Experimental results

Experiment gives NH4H2PO4 (constant strain, in the basal plane) a static permittivity of 55.

Experiment gives La3Ga5SiO14 (P321, langasite, average of several earlier measurements, along c) a static permittivity of 50.51.

Experiment gives (La(Mg0.5Ti0.5)O3)0.1(CaTiO3)0.9 (ceramic, at 4.3 GHz) a static permittivity of 102.2.

Experiments find that LiTaO3 (trigonal (3m), in the basal plane) has a static permittivity of 51.

Experiment gives CeO2 (cubic) a static permittivity of 26.

Experiment gives Sr(Tb0.5Ta0.5)O3 (ceramic, at microwave frequency) a static permittivity of 29.

Experiment gives LiGaO2 (orthorhombic, unclamped, along a) a static permittivity of 7.18.

Experiment gives TiO2 (brookite, natural mineral sample) a static permittivity of 80.

Experiment gives BN (P63/mmc, hexagonal, along a) a static permittivity of 6.85.

Experiments find that BaTiO3 (ceramic, at 1 kHz) has a static permittivity of 1700.

Experiments find that Si3N4 (amorphous, film, 2.2 nm ALD film, annealed 90 min at 550 C) has a static permittivity of 7.2.

Experiments find that Ba4Nd8.4Bi0.933Ti18O54 (ceramic, at microwave frequencies) has a static permittivity of 90.71.